Values from experiment

As measured, LuF3 (at 589 nm, only one index listed) is found to have a refractive index of 1.5.
Cu2O (at 589 nm, cuprite) was studied experimentally, and its refractive index equals 2.8.
As measured, RbI (at 10600 nm) is found to have a refractive index of 1.6.
As measured, Bi2O3 (film, approximate, reactively sputtered film, visible) is found to have a refractive index of 2.5.
InP (at 10600 nm) was studied experimentally, and its refractive index equals 3.
LiTaO3 (point group 3m, in the basal plane) was studied experimentally, and its refractive index equals 2.2.
GaSb (at 1823 nm, at the band gap energy) was studied experimentally, and its refractive index equals 3.8.
As measured, Y3Al5O12 (at 589 nm, garnet) is found to have a refractive index of 1.8.